Experimental results

Q: What Young's modulus has been measured for Cu0.893Ni0.107 (polycrystal, wire annealed at 700 C, 292 K)?
A: 117 GPa.